What is the forbidden gap of Cr2GaC? It has none, as it is a metal.

C (diamond) is known to have a forbidden gap of about 5.47 eV.